| formula | melting point [K], measured |
|---|---|
| Al (99.999% purity) | 933.5 |
| In2Te3 (β) | 940 |
| Cd | 597 |
| Cu2SnTe3 (melting or peritectic decomposition) | 680 |
| Sn (β-Sn, tetragonal) | 505 |
| KI | 954.15 |
| Au (fcc) | 1337 |
| CaZrO3 | 2605 |
| ICl (P21/c, α) | 300.53 |
| AsI3 | 419.2 |
| SiO2 (β-cristobalite) | 1983 |
| NiAl | 1955 |
| Cu2SiS3 (high-temperature) | 1200 |
| Sr (Im-3m, γ, bcc) | 1041 |
| Li5AlO4 | 1320 |
| Al (Fm-3m, α-Al, fcc) | 933.47 |